Measured properties

When La (α, hexagonal) is measured, the work function is 3.5 eV.
Researchers measured W ((001) face) and found that its work function is 4.4 eV.
When ThO2 (film, coating on metal, extrapolated to 0 K from linear high-temperature fit) is measured, the work function is 2.4 eV.
When BaS (effective work function, 1113 to 1313 K) is measured, the work function is 2.1 eV.